formula	linear thermal expansion coefficient (measured) [10⁻⁶/K]
ZnO (P63mc, zincite, in the basal plane, 293 K)	6
As2Se3 (amorphous, glass)	24.6
FeS2 (Pa-3, pyrite, 313 K)	9.1
NiO (373 to 873 K)	12
Cu (293 to 473 K)	18
Fe2SiO4 (fayalite, Pbnm setting, along b, 293 to 1173 K)	9.5
AgCl (face centered cubic)	31
Al2O3 (R-3c, α (sapphire), along c)	5.4
Cr3C2	10.3
LiGaO2 (β, orthorhombic, along c)	4
MgTiO3 (R-3, powder, geikielite, 25 C value of fit over 25-890 C, along a, 298 K)	8.4
Ni (99.99% purity, 293 to 373 K)	13
GaP (800 K)	6.1
Fe (bcc, 1073 K)	14.6
Sb (mean, mostly over 0-100 C)	10.8
Cr2(MoO4)3 (powder, orthorhombic, Sc2(WO4)3 type, along b, 673 to 973 K)	6.8